Reported measurements

Experiment gives CsNiCl3 (P63/mmc, BaNiO3 type) a unit cell of a = 7.17 Å, c = 5.94 Å. Experiment gives Cu2CdSiSe4 (orthorhombic, low-temperature modification) a unit cell of b = 6.841 Å. Experiment gives LuBaCo4O7 (P63mc, hexagonal, swedenborgite type, 298 K) a unit cell of a = 6.263 Å, c = 10.225 Å. Experiments find that Ti0.95Cr0.05 (omega, quenched, composition given as 5% Cr) has a unit cell of a = 4.616 Å, c = 2.827 Å. Experiments find that Li2Pt(OH)6 (P-31m, Li2Pt(OH)6 type) has a unit cell of a = 5.362 Å, c = 4.647 Å. Experiments find that Ca9Mg(PO4)6F2 (P63/m) has a unit cell of a = 9.351 Å, b = 9.351 Å, c = 6.845 Å. Experiments find that Pr3Ni (Al3Ni (Fe3C) type, orthorhombic) has a unit cell of a = 7.07 Å, b = 9.96 Å, c = 6.49 Å. Experiment gives ZnTiO3 (Fd-3m) a unit cell of a = 8.45 Å. Experiment gives KMg3AlSi3O10(OH)2 (phlogopite) a unit cell of a = 5.322 Å, b = 9.206 Å, c = 10.24 Å. Experiments find that Cr2O3 (R-3c, corundum, 1943 K) has a unit cell of a = 5.032 Å, c = 13.765 Å. Experiments find that Ni (fcc) has a unit cell of a = 3.52 Å. Experiment gives CeGaO3 (Pm-3m, cubic perovskite, 298 K) a unit cell of a = 3.87 Å. Experiment gives SiO2 (silicalite-1 (MFI), orthorhombic, calcined, 350 K) a unit cell of a = 20.078 Å, b = 19.894 Å, c = 13.372 Å. Experiment gives Ca3(PO4)2 (α, monoclinic) a unit cell of a = 12.86 Å, c = 15.23 Å. Experiment gives ZrO2 (tetragonal, four-formula-unit distorted fluorite cell) a unit cell of a = 5.07 Å, c = 5.16 Å. Experiments find that Li2SO4(H2O) has a unit cell of a = 5.452 Å, b = 4.871 Å, c = 8.175 Å. Experiment gives V0.98Ti0.02O2 (M1, 298 K) a unit cell of a = 5.759 Å, b = 4.527 Å, c = 5.381 Å. Experiments find that Pa (β, fcc) has a unit cell of a = 5.018 Å. Experiments find that Ti0.535Ni0.37Cu0.095 (film, orthorhombic martensite) has a unit cell of a = 2.875 Å, b = 4.198 Å, c = 4.508 Å. Experiments find that LaNi4.6Al0.4H5 has a unit cell of c = 4.233 Å. Experiment gives Ru2B3 (P63/mmc, hexagonal) a unit cell of a = 2.905 Å, c = 12.812 Å. Experiment gives Cr3GeN (P-421m, tetragonal) a unit cell of a = 5.375 Å, c = 4.012 Å. Experiments find that Ti0.5Nb0.5S2 (hexagonal) has a unit cell of a = 3.37 Å, c = 5.78 Å. Experiments find that NiPo (P63/mmc, NiAs type) has a unit cell of a = 3.973 Å. Experiments find that AlN (P63mc, wurtzite, 300 K) has a unit cell of a = 3.11 Å, c = 4.98 Å. Experiment gives Al4C3Si3N4 (P63mc, 2H, AlN-SiC solid solution, 57.1 mol% AlN) a unit cell of a = 3.107 Å, c = 5.008 Å. Experiments find that Be2B (Fm-3m, fluorite type) has a unit cell of a = 4.661 Å. Experiment gives LiAlSi4O10 (petalite, monoclinic) a unit cell of a = 11.32 Å, b = 5.14 Å, c = 7.62 Å. Experiments find that Y4Al2O9 (YAM, monoclinic) has a unit cell of a = 7.378 Å, b = 10.466 Å, c = 11.115 Å. Experiment gives CaTiO3 (orthorhombic perovskite, pseudo-monoclinic perovskite subcell, a = b, not the orthorhombic cell, 293 K) a unit cell of a = 3.827 Å. Experiment gives FeO (Fm-3m, rock-salt, cubic, stoichiometric FeO, 300 K) a unit cell of a = 4.323 Å. Experiment gives Na2Mg5(PO4)4(H2O)7 (bakhchisaraitsevite) a unit cell of a = 8.309 Å, b = 12.906 Å, c = 17.486 Å.